Laboratory data

Experiment gives NaOH (298 K) a heat capacity of 60 J/(mol K).
Experiments find that Re (hexagonal) has a heat capacity of 27.9 J/(mol K).
Experiments find that Al2O3 (α, 300 K) has a heat capacity of 79.5 J/(mol K).
Experiment gives Sn (293 K) a heat capacity of 26.89 J/(mol K).
Experiments find that LiNbO3 (hexagonal) has a heat capacity of 93 J/(mol K).
Experiment gives Cu (at 0 or 20 C, rounded) a heat capacity of 24.1 J/(mol K).
Experiments find that FeO (298 K) has a heat capacity of 52 J/(mol K).
Experiment gives InP (298 K) a heat capacity of 45.4 J/(mol K).
Experiments find that Re (P63/mmc, hcp, 298 K) has a heat capacity of 27.3 J/(mol K).
Experiments find that Cu6Sn5 (NiAs type) has a heat capacity of 278 J/(mol K).
Experiment gives Al2SiO4F2 (topaz, 295 K) a heat capacity of 155 J/(mol K).
Experiments find that Ni0.51Ti0.49 (polycrystal) has a heat capacity of 26.2 J/(mol K).
Experiments find that Sn (β) has a heat capacity of 27.12 J/(mol K).
Experiments find that Pb (mean over 0-100 C, 273 to 373 K) has a heat capacity of 26.3 J/(mol K).
Experiment gives Sn (Fd-3m, α (gray tin), 283 K) a heat capacity of 24.3 J/(mol K).
Experiment gives Mg (99.97 wt% Mg, cast) a heat capacity of 25.52 J/(mol K).